{"formula": "Ni (polycrystal, 573.2 K)", "source": "lab-measured", "resistivity [μΩ cm]": 22.5}
{"formula": "Po (295 K)", "source": "lab-measured", "resistivity [μΩ cm]": 45.5}
{"formula": "TiSi (orthorhombic)", "source": "lab-measured", "resistivity [μΩ cm]": 39}
{"formula": "Hf (295 K)", "source": "lab-measured", "resistivity [μΩ cm]": 30.6}
{"formula": "W (aged filament, 300 K)", "source": "lab-measured", "resistivity [μΩ cm]": 5.65}
{"formula": "Ag0.247Pd0.753 (100 K)", "source": "lab-measured", "resistivity [μΩ cm]": 32.4}
{"formula": "Mo (conductivity, bulk)", "source": "lab-measured", "resistivity [μΩ cm]": 5.88}
{"formula": "Pb (residual resistivity subtracted, 295 K)", "source": "lab-measured", "resistivity [μΩ cm]": 21}
{"formula": "Ga (polycrystal, orthorhombic, 295 K)", "source": "lab-measured", "resistivity [μΩ cm]": 15}
{"formula": "U (residual resistivity subtracted, 295 K)", "source": "lab-measured", "resistivity [μΩ cm]": 25.7}
{"formula": "Pb2Ru2O6.5 (ceramic, pyrochlore, electrical conductivity, solid-state synthesis, 573 K)", "source": "lab-measured", "resistivity [μΩ cm]": 633.3}
{"formula": "Ag0.95Pd0.05", "source": "lab-measured", "resistivity [μΩ cm]": 3.8}
{"formula": "HfN (cubic)", "source": "lab-measured", "resistivity [μΩ cm]": 32}
{"formula": "Fe3O4 (Fd-3m, inverse spinel, conductivity, approximate, 298 K)", "source": "lab-measured", "resistivity [μΩ cm]": 4000}
{"formula": "W2C (hexagonal)", "source": "lab-measured", "resistivity [μΩ cm]": 80}
{"formula": "Co90Zr9Cr1 (film, 140 Å thick)", "source": "lab-measured", "resistivity [μΩ cm]": 95}
{"formula": "Co2MnSi (full-Heusler, given as conductivity, 1000 K)", "source": "lab-measured", "resistivity [μΩ cm]": 213}
{"formula": "Au0.087Pd0.913 (15 wt% Au, 100 K)", "source": "lab-measured", "resistivity [μΩ cm]": 8.54}
{"formula": "W (2000 K)", "source": "lab-measured", "resistivity [μΩ cm]": 57.1}
{"formula": "VC (cubic, 298 K)", "source": "lab-measured", "resistivity [μΩ cm]": 150}
{"formula": "TaN (hexagonal, 293 K)", "source": "lab-measured", "resistivity [μΩ cm]": 135}
{"formula": "Pb (Fm-3m, fcc, 293 K)", "source": "lab-measured", "resistivity [μΩ cm]": 21}
{"formula": "Au0.9816Pd0.0184 (273 K)", "source": "lab-measured", "resistivity [μΩ cm]": 2.69}
{"formula": "Pu (295 K)", "source": "lab-measured", "resistivity [μΩ cm]": 143.1}
{"formula": "Ga (orthorhombic, along c, 77.55 K)", "source": "lab-measured", "resistivity [μΩ cm]": 10.1}
{"formula": "Be (residual resistivity subtracted, 80 K)", "source": "lab-measured", "resistivity [μΩ cm]": 0.0389}
{"formula": "Zn (293 K)", "source": "lab-measured", "resistivity [μΩ cm]": 5.97}
{"formula": "Cu (1273 K)", "source": "lab-measured", "resistivity [μΩ cm]": 9.7}
{"formula": "Cu3Sn (orthorhombic ε)", "source": "lab-measured", "resistivity [μΩ cm]": 8.8}
{"formula": "Ag0.9494Pd0.0506 (300 K)", "source": "lab-measured", "resistivity [μΩ cm]": 3.74}
{"formula": "Ga (alpha, along c, 293 K)", "source": "lab-measured", "resistivity [μΩ cm]": 17.4}
{"formula": "Ta (ideal resistivity, 150 K)", "source": "lab-measured", "resistivity [μΩ cm]": 6.13}